Values from experiment

- Al2O3 (continuous reinforcement fiber): density (lab-measured) 3.9 g/cm³